Laboratory data

- GdAgSn (P63/mmc, polycrystal, CaIn2 type): Néel temperature (experimental) 34.3 K
- MnPd: Néel temperature (experimental) 813 K
- NH4CoF3: Néel temperature (experimental) 124.5 K
- NdMnSi (P4/nmm, PbFCl type): Néel temperature (experimental) 280 K
- La2CuO4 (sample-dependent, lowered by slight hole doping): Néel temperature (experimental) 195 K
- CrH0.94: Néel temperature (experimental) 218 K
- CoBr2(H2O)6: Néel temperature (experimental) 3.15 K
- EuTiO3: Néel temperature (experimental) 5.5 K
- MnCO3 (R-3c, rhodochrosite, synthetic crystal): Néel temperature (experimental) 34.5 K
- HoS: Néel temperature (experimental) 20 K
- LiCu2O2 (Pnma, lower transition TN2, between two magnetically ordered phases): Néel temperature (experimental) 22.8 K
- NaCa2Ni2V3O12: Néel temperature (experimental) 8.9 K